{"formula": "GaAs (acceptor, Ga site, low concentration, for Be)", "source": "measured", "defect level above the valence band [meV]": 28}
{"formula": "CuInSe2 (I-42d, chalcopyrite, acceptor, for Cu on In antisite)", "source": "measured", "defect level above the valence band [meV]": 50}
{"formula": "CuInSe2 (acceptor, from free-to-bound line with gap 1.058 eV, for Cu on In antisite, 1.5 K)", "source": "measured", "defect level above the valence band [meV]": 86}
{"formula": "GaAs (acceptor, Ga site, for Cd)", "source": "measured", "defect level above the valence band [meV]": 34}
{"formula": "ZnO (film, acceptor, thermal activation energy of free-electron-acceptor peak, P-implanted, for P)", "source": "measured", "defect level above the valence band [meV]": 121}
{"formula": "Si (acceptor, ionization energy, for Ga)", "source": "measured", "defect level above the valence band [meV]": 72}
{"formula": "Si (for Cr)", "source": "measured", "defect level above the valence band [meV]": 890}
{"formula": "ZnO (deep acceptor, Li on Zn site, for Li)", "source": "measured", "defect level above the valence band [meV]": 800}
{"formula": "MoS2 (acceptor, attributed to MoSxO3-x clusters in the lattice, approximate, for O)", "source": "measured", "defect level above the valence band [meV]": 214}
{"formula": "SiC (P63mc, 6H, shallow acceptor, for Al)", "source": "measured", "defect level above the valence band [meV]": 239}
{"formula": "Ge (acceptor, ionisation energy, for Al)", "source": "measured", "defect level above the valence band [meV]": 10.8}
{"formula": "CdTe (acceptor, undoped bulk annealed under Te, for Cd vacancy)", "source": "measured", "defect level above the valence band [meV]": 50.4}
{"formula": "ZnSe (film, acceptor, from zero-phonon donor-acceptor pair line, for As, 4.2 K)", "source": "measured", "defect level above the valence band [meV]": 110}
{"formula": "GaAs (acceptor, on Ga site, for Be)", "source": "measured", "defect level above the valence band [meV]": 28}
{"formula": "GaAs (film, acceptor, for C, 4.2 K)", "source": "measured", "defect level above the valence band [meV]": 27.1}
{"formula": "GaN (acceptor, approximate thermal activation energy, Mg-doped, for Mg)", "source": "measured", "defect level above the valence band [meV]": 140}